Experimental results

When Zr5Si4 (shortest of several distances, for Zr-Zr) is measured, the bond length is 3.015 Å. When IF3 (equatorial bond, for I-F) is measured, the bond length is 1.87 Å. Researchers measured VCrO4 (Cmcm, longer of two distances, for Cr-O) and found that its bond length is 2.03 Å. Researchers measured Cs2LuNb6Cl17O (mean, inner Cl ligand, for Nb-Cl) and found that its bond length is 2.465 Å. Researchers measured NaHF2 (deuterated (NaDF2), F...F distance across hydrogen bond, for F-F) and found that its bond length is 2.265 Å. Researchers measured TiO2 (P42/mnm, rutile, shortest metal-metal distance, for Ti-Ti) and found that its bond length is 2.959 Å. When Y0.4Pr0.6Ba2Cu3O7 (orthorhombic, Ba-O(2) bond, for Ba-O) is measured, the bond length is 2.9953 Å. When MnO2 (Pnma, ramsdellite, pyramidal oxygen, two bonds, for Mn-O) is measured, the bond length is 1.92 Å. When CuCl2(H2O)2 (water, for O-H) is measured, the bond length is 0.954 Å. Researchers measured U2N2As (P-3m1, Ce2O2S type, for U-N, 300 K) and found that its bond length is 2.29 Å. When LiYbF4 (I41/a, scheelite type, for Li-F) is measured, the bond length is 1.894 Å. When Mn(NH4)2(PO3)4 (P21/c, shortest P-O distance, terminal oxygen, for P-O) is measured, the bond length is 1.43 Å.